Rb2CrF6 (cubic) | lab-measured | unit cell a = 8.506 Å
MgO (Fm-3m, rocksalt, bulk) | lab-measured | unit cell a = 4.214 Å
Li2Mg2Ge2S6 | lab-measured | unit cell a = 6.259 Å, c = 6.63 Å
La5.99Ce0.01Ba4(SiO4)6F2 (P63/m, powder, fluorapatite structure) | lab-measured | unit cell a = 9.862 Å, c = 7.331 Å
MnHo2S4 (MnY2S4 type) | lab-measured | unit cell a = 12.54 Å, b = 12.66 Å, c = 3.76 Å
LiF (Fm-3m, cubic NaCl) | lab-measured | unit cell a = 4.026 Å
Ce (Fm-3m, fcc, low-temperature, collapsed form, below -157 C on cooling) | lab-measured | unit cell a = 4.85 Å
Ba0.95Ca0.05Ti0.95Zr0.05O3 (P4mm, tetragonal perovskite, coexists with orthorhombic phase, 298 K) | lab-measured | unit cell a = 4.009 Å, c = 4.035 Å